{"formula": "BaFe2TiSi2O9 (P21/m, at 589 nm, bafertisite, least principal value)", "source": "experimental", "refractive index": 1.808}
{"formula": "K2S2O6 (along c)", "source": "experimental", "refractive index": 1.518}
{"formula": "As2S3 (amorphous, at 580 nm, 298 K)", "source": "experimental", "refractive index": 2.6593}
{"formula": "LiF (at 10000 nm)", "source": "experimental", "refractive index": 1.11}